Measured properties

- Mo (ideal, residual resistivity subtracted, 273 K): resistivity (lab-measured) 4.84 μΩ cm
- C (graphite, along c): resistivity (lab-measured) 5000 μΩ cm
- Cu (polycrystal, IACS standard value, annealed 99.90% Cu, 293 K): resistivity (lab-measured) 1.7241 μΩ cm
- Pb (fcc, 293 K): resistivity (lab-measured) 20.6 μΩ cm
- Mn1.80Co0.20Sb (P4/nmm, Mn2Sb type, tetragonal, ferrimagnetic state, at exchange inversion transition): resistivity (lab-measured) 180 μΩ cm
- Sm (rhombohedral, 298 K): resistivity (lab-measured) 88 μΩ cm
- Zr (polycrystal, hexagonal, 288 K): resistivity (lab-measured) 44 μΩ cm
- TiC (density 4.5 g/cm3, 293 K): resistivity (lab-measured) 50 μΩ cm
- Sn (white, 373 K): resistivity (lab-measured) 15.5 μΩ cm
- Pb (200 K): resistivity (lab-measured) 13.9 μΩ cm
- Cs (250 K): resistivity (lab-measured) 16.6 μΩ cm
- Fe0.808Ni0.192 (400 K): resistivity (lab-measured) 40 μΩ cm